composition & method & cohesive energy [kJ/mol] \\
\hline
Ga (atomization enthalpy at 298 K, 298 K) & experiment & 273 \\
As (enthalpy of atomization from standard state, 298 K) & experiment & 303 \\
Au (enthalpy of atomization) & experiment & 368 \\
Si (sublimation enthalpy to atoms) & experiment & 450 \\
Ti (standard enthalpy of atomisation at 298 K, 298 K) & experiment & 470 \\
Cu (Fm-3m, fcc) & experiment & 337 \\
Na2CrO4 (enthalpy of atomisation at 298 K, 298 K) & experiment & 2950 \\
Si (enthalpy of formation of monatomic gas) & experiment & 454 \\
Be (molar heat of atomization) & experiment & 324 \\
Ir (atomization enthalpy at 298 K, 298 K) & experiment & 665 \\
Cd (atomisation enthalpy at 298 K, 298 K) & experiment & 110 \\
Ba (sublimation enthalpy) & experiment & 178 \\
Sc (enthalpy of atomisation at 298 K, not 0 K, 298 K) & experiment & 378 \\
Au (fcc) & experiment & 366 \\
Mn (standard enthalpy of atomization) & experiment & 283 \\
S (heat of atomization at 25 C, 298 K) & experiment & 277 \\
Na (heat of atomisation) & experiment & 109 \\
MgO (atomisation enthalpy at 298 K, 298.15 K) & experiment & 999 \\
P (standard atomisation enthalpy at 298 K, 298 K) & experiment & 315 \\
Ar (solid, sublimation heat) & experiment & 7.7 \\
La (standard enthalpy of atomisation, 298 K) & experiment & 423 \\
B2O3 (standard enthalpy of atomisation, 298 K) & experiment & 3150 \\
Ba (heat of sublimation) & experiment & 172 \\
Mo (enthalpy of atomisation at 298 K, from standard state, 298 K) & experiment & 658 \\
C (enthalpy of formation of gaseous atoms at 298 K, 298 K) & experiment & 717 \\
Be (from thermochemical data, at 0 K, 0 K) & experiment & 314 \\
Be (atomisation enthalpy at 298 K, 298 K) & experiment & 324 \\
Ru (hcp, heat of atomization at 298 K, 298 K) & experiment & 670 \\
Sr (atomisation enthalpy from standard state) & experiment & 164 \\
Ga (enthalpy of formation of gaseous atoms at 298 K, 298 K) & experiment & 273 \\
Os (atomisation enthalpy at 298 K, 298 K) & experiment & 791 \\
Pb (atomisation enthalpy at 25 C, 298 K) & experiment & 195 \\